formula & method & bond length [Å] \\
\hline
Kr (Fm-3m, fcc, for Kr-Kr, 4 K) & experiment & 4 \\
MnF2 (for Mn-F) & experiment & 2.12 \\
SrPt4Ge12 (Im-3, filled skutterudite, for Sr-Ge) & experiment & 3.3468 \\
Na2B18Se16 (P-3, average, bridging Se, B12 unit, for B-Se, 298 K) & experiment & 1.993 \\